Values from experiment

Experiments find that CrMgSi2O6 (C2/c, clinopyroxene HP-C2/c, high-pressure phase) has a bulk modulus of 133 GPa.

Experiment gives Ag3AsS3 (proustite, adiabatic, 298 K) a bulk modulus of 36.8 GPa.

Experiments find that CuGe2P3 (F-43m, E1, F-43m) has a bulk modulus of 86.7 GPa.

Experiments find that Mg2SiO4 (forsterite, olivine, 296 K) has a bulk modulus of 135 GPa.